CuAlGaO4 possesses a band gap of around 1.87 eV.

Na3CuSnSe4 is a semiconductor. Its band gap is 2.07 eV.